Measured properties

According to lab measurements, Si3N4 (amorphous) has a static permittivity of 7.5. In the laboratory, LiIO3 (α, hexagonal, clamped, in the basal plane, 253 K) shows a static permittivity of 7.9. In the laboratory, ((K0.5Na0.5)0.95Li0.05Nb0.93Sb0.07O3)0.99(CaZrO3)0.01 (ceramic, 001-textured, F001 87%) shows a static permittivity of 2030. In the laboratory, SrTiO3 (20 K) shows a static permittivity of 20000. In the laboratory, CdTe (F-43m, zincblende, 300 K) shows a static permittivity of 10. In the laboratory, MgSO4(H2O)7 (epsomite, at 1.6 MHz) shows a static permittivity of 8.2. According to lab measurements, PbTe (Fm-3m, NaCl type) has a static permittivity of 310. In the laboratory, SiO2 (quartz, constant strain (clamped), along c) shows a static permittivity of 4.6.